Values from experiment

[measured] ZnSe (with Pd, 300 K): Schottky barrier for electrons = 1.16 eV
[measured] SiC (4H, epitaxial graphene contact with buffer layer, with C): Schottky barrier for electrons = 0.36 eV
[measured] Ga2O3 (β, with PdCoO2): Schottky barrier for electrons = 1.8 eV
[measured] GaP (on one {111} polar face, (111) or (-1-1-1) not identified; ion-pumped evaporation, with Pt): Schottky barrier for electrons = 1.44 eV
[measured] SiC (P63mc, 6H, n-type, interface layer suspected, with Ag): Schottky barrier for electrons = 1.5 eV
[measured] GaAs (n-type FET channel, I-V fit with barrier replaced by V_B/n, ideality factor 1.47, with Al, 151 K): Schottky barrier for electrons = 0.834 eV
[measured] SiC (P63mc, (0001) face, 4H, Si face, zero-field barrier, with Ni): Schottky barrier for electrons = 1.3 eV
[measured] Si ((001) face, laterally homogeneous, image-force corrected, with TiSi2): Schottky barrier for electrons = 0.6 eV
[measured] ZnO ((000-1) face, chemically cleaned, air-exposed, with Au): Schottky barrier for electrons = 0.69 eV
[measured] CdTe (n-type, highest reported value, with Fe, 300 K): Schottky barrier for electrons = 0.78 eV
[measured] GaAs ((110) face, n-type, AC surface, with Au, 300 K): Schottky barrier for electrons = 0.95 eV
[measured] ZnO ((0001) face, Zn-polar, ideality factor 1.49, with Pd): Schottky barrier for electrons = 0.81 eV
[measured] ZnS (n-type, highest reported value, with Au, 300 K): Schottky barrier for electrons = 2.2 eV
[measured] GaP (n-type, chemically etched surface, with Cu, 300 K): Schottky barrier for electrons = 1.34 eV
[measured] SrTiO3 (with Pt): Schottky barrier for electrons = 1.1 eV
[measured] SiO2 (amorphous, typical value, with Au): Schottky barrier for electrons = 4.1 eV
[measured] InP (vacuum cleaved, with Ag, 300 K): Schottky barrier for electrons = 0.54 eV
[measured] HfO2 (film, passive or anodic film on its parent metal, in electrolyte, with Hf): Schottky barrier for electrons = 2.15 eV
[measured] GaAs ((100) face, n-type, clean surface, with In): Schottky barrier for electrons = 0.76 eV
[measured] CdS (n-type; average where reported values spread, with Ni, 300 K): Schottky barrier for electrons = 0.45 eV
[measured] CdS (n-type, with Pb, 300 K): Schottky barrier for electrons = 0.59 eV
[measured] GaAs (n-type, NH4OH:H2O2:H2O etched (residual oxide 8-10 A), as-deposited contact, with Cu): Schottky barrier for electrons = 0.91 eV
[measured] Si (n-type Si, with MoSi2): Schottky barrier for electrons = 0.55 eV
[measured] SiC (P63mc, 4H, n-type, unannealed contact, with Pt): Schottky barrier for electrons = 1.39 eV